- Gd (powder, from Curie-Weiss region at higher temperatures, for Gd): effective paramagnetic moment (experimental) 7.8 μB
- O2PtF6 (per O2+ ion, PtF6- contribution excluded, for O, 298 K): effective paramagnetic moment (experimental) 1.57 μB
- Gd3Rh2 (high-temperature phase, unannealed, for Gd): effective paramagnetic moment (experimental) 7.9 μB
- KNpO2CO3(H2O) (for Np): effective paramagnetic moment (experimental) 2.66 μB
- Cu(NO3)2 (as-prepared deep blue-green form, for Cu, 83 K): effective paramagnetic moment (experimental) 1.59 μB
- CrHPO3(H2O) (high-spin Cr(II), for Cr, 298 K): effective paramagnetic moment (experimental) 4.82 μB
- Eu2O3 (body-centered cubic, for Eu): effective paramagnetic moment (experimental) 3.64 μB
- CeSn3 (Curie-Weiss fit below 3 K only, for Ce): effective paramagnetic moment (experimental) 0.41 μB
- Bi1.721Fe1.056Nb1.134O7 (Fd-3m, pyrochlore, Curie-Weiss behaviour above 150 K, for Fe): effective paramagnetic moment (experimental) 4.87 μB
- Tl3CrS3 (powder, for Cr): effective paramagnetic moment (experimental) 3.8 μB
- TmRu2Si2 (for Tm): effective paramagnetic moment (experimental) 7.38 μB
- Ba15Fe7S25 (for Fe, 298 K): effective paramagnetic moment (experimental) 5.5 μB
- FeI2 (CdI2 type, for Fe): effective paramagnetic moment (experimental) 5.4 μB
- SmOFeAs (from Curie-Weiss contribution, approximate, for Fe): effective paramagnetic moment (experimental) 1.4 μB
- YbNi4P2 (P42/mnm, ZrFe4Si2 type, for Yb, along c, 200 to 400 K): effective paramagnetic moment (experimental) 4.63 μB
- CoF2 (tetragonal, for Co): effective paramagnetic moment (experimental) 5.15 μB
- Cs2CoCl4 (for Co, 300 K): effective paramagnetic moment (experimental) 4.62 μB
- YbCo2Zn20 (Fd-3m, CeCr2Al20 type, approximate, high-temperature, for Yb): effective paramagnetic moment (experimental) 4.5 μB
- GdFeO3 (ceramic, perovskite, nanosized grains, about 60 nm, for Gd): effective paramagnetic moment (experimental) 8.1 μB
- Co2TiGa (Fm-3m, L2_1, for Co): effective paramagnetic moment (experimental) 1.44 μB
- YBa2Cu3O6.1 (tetragonal, average per Cu ion, for Cu): effective paramagnetic moment (experimental) 0.62 μB
- UN (for U): effective paramagnetic moment (experimental) 3 μB
- Tb0.05Y0.95Ni2B2C (for Tb, along c): effective paramagnetic moment (experimental) 10.2 μB
- GdBa2Cu3O7 (oxygen content 6+delta, for Gd): effective paramagnetic moment (experimental) 7.7 μB
- FeCl2 (for Fe): effective paramagnetic moment (experimental) 5.38 μB
- PrPt2 (for Pr): effective paramagnetic moment (experimental) 3.43 μB
- Ni0.1Mg0.9Al2O4 (Fd-3m, powder, spinel, quenched from 1673 K, for Ni): effective paramagnetic moment (experimental) 3.27 μB
- HoB12 (from Curie-Weiss fit, for Ho): effective paramagnetic moment (experimental) 10.5 μB
- CeRhSi3 (BaNiSn3 type, for Ce): effective paramagnetic moment (experimental) 2.62 μB
- CoCl2 (for Co, 300 K): effective paramagnetic moment (experimental) 5.47 μB
- HoFeO3 (Pnma, for Ho): effective paramagnetic moment (experimental) 10.5 μB
- ErBa2Cu3O7 (oxygen deficiency delta unspecified; Curie-Weiss fit, for Er): effective paramagnetic moment (experimental) 10.48 μB